Laboratory data

[experimental] CoAl2O4 (298 to 1273 K): linear thermal expansion coefficient = 8.52 10⁻⁶/K
[experimental] U (orthorhombic, along b, 298 K): linear thermal expansion coefficient = -0.3 10⁻⁶/K
[experimental] Mg2Al4Si5O18 (P6/mcc, α (indialite, high cordierite), hexagonal, 273 to 1073 K): linear thermal expansion coefficient = 1 10⁻⁶/K
[experimental] TiC (273 to 1023 K): linear thermal expansion coefficient = 7.08 10⁻⁶/K
[experimental] BaZrO3: linear thermal expansion coefficient = 8 10⁻⁶/K
[experimental] KTh2(PO4)3 (monoclinic, along a, 298 to 1173 K): linear thermal expansion coefficient = 7.7 10⁻⁶/K
[experimental] Mg2TiO4 (Fd-3m, powder, qandilite, 25 C term of polynomial fit to lattice parameters over 25-890 C, 298 K): linear thermal expansion coefficient = 8.3 10⁻⁶/K
[experimental] Cs (298 K): linear thermal expansion coefficient = 97.4 10⁻⁶/K
[experimental] W (polycrystal, listed as ambient, may be a mean to higher temperature): linear thermal expansion coefficient = 4.6 10⁻⁶/K
[experimental] SiC (ceramic, sintered, dense): linear thermal expansion coefficient = 4.5 10⁻⁶/K
[experimental] Al2O3 (whisker, 293 to 1273 K): linear thermal expansion coefficient = 8.8 10⁻⁶/K
[experimental] NpAs (linear region above magnetic ordering): linear thermal expansion coefficient = 10.3 10⁻⁶/K
[experimental] B2O3 (amorphous, 273 to 373 K): linear thermal expansion coefficient = 15.93 10⁻⁶/K
[experimental] Cu (ETP copper C11000): linear thermal expansion coefficient = 17.6 10⁻⁶/K
[experimental] Al (80 K): linear thermal expansion coefficient = 9.105 10⁻⁶/K
[experimental] Y (mean coefficient): linear thermal expansion coefficient = 10.8 10⁻⁶/K